Laboratory data

When MgO (273 K) is measured, the linear thermal expansion coefficient is 9.8 10⁻⁶/K.
When BeO (polycrystal, 298 K) is measured, the linear thermal expansion coefficient is 6.3 10⁻⁶/K.
Researchers measured SiC (α, 298 to 2773 K) and found that its linear thermal expansion coefficient is 5.94 10⁻⁶/K.
Researchers measured Ti2AlN (211 MAX phase, along c) and found that its linear thermal expansion coefficient is 9.75 10⁻⁶/K.
When Ag (fcc, 273 to 373 K) is measured, the linear thermal expansion coefficient is 19.2 10⁻⁶/K.
When MgAl2O4 (ceramic) is measured, the linear thermal expansion coefficient is 8 10⁻⁶/K.
Researchers measured LiLuF4 (I41/a, scheelite, along a, 300 K) and found that its linear thermal expansion coefficient is 13.6 10⁻⁶/K.
When Y3Al5O12 is measured, the linear thermal expansion coefficient is 9.1 10⁻⁶/K.
When Zr (P63/mmc, hcp, 293 K) is measured, the linear thermal expansion coefficient is 5.76 10⁻⁶/K.
When Pu (β, along a, 366 to 463 K) is measured, the linear thermal expansion coefficient is 94 10⁻⁶/K.
Researchers measured Co (polycrystal, powder-rolled high-purity strip, 293 to 373 K) and found that its linear thermal expansion coefficient is 13 10⁻⁶/K.
When Zr (mean linear, 273 to 373 K) is measured, the linear thermal expansion coefficient is 5.83 10⁻⁶/K.
When PtTe2 (P-3m1, powder, Cd(OH)2 type, along a, 293 to 1143 K) is measured, the linear thermal expansion coefficient is 5.8 10⁻⁶/K.
When ZrO2 (tetragonal, yttria-stabilised, along a) is measured, the linear thermal expansion coefficient is 7.1 10⁻⁶/K.
Researchers measured AgCuSe (orthorhombic, along a, 295 to 373 K) and found that its linear thermal expansion coefficient is 15.23 10⁻⁶/K.
Researchers measured Cr3C2 (mean coefficient) and found that its linear thermal expansion coefficient is 10.3 10⁻⁶/K.